| compound | refractive index, lab-measured |
|---|---|
| Gd3Ga5O12 (garnet, Nd-doped) | 1.94 |
| K6Ca2(CO3)5(H2O)6 (at 589 nm, buetschliite, along c) | 1.455 |
| GaP (F-43m, zincblende, 300 K) | 3.3 |
| SiO2 (at 589 nm, α quartz, in the basal plane) | 1.5442 |